- Au0.5Cu0.5 (film, spin-valve back layer, exponential decay length, 298 K): electron mean free path (measured) 2 nm